Laboratory data

## In0.5Te0.5 (Pm-3m, simple cubic, metastable phase)
Measured results
unit cell: a = 3.07 Å

## LiLa9(SiO4)6O2 (apatite, sample reported as LiLaSiO4, reassigned to this apatite phase)
Measured results
unit cell: a = 9.69 Å, c = 7.15 Å

## CaCrF4 (I4/mcm, KBrF4 type)
Measured results
unit cell: a = 5.45 Å, c = 10.62 Å

## SiO2 (P6222, high quartz, high-temperature form)
Measured results
unit cell: c = 5.45 Å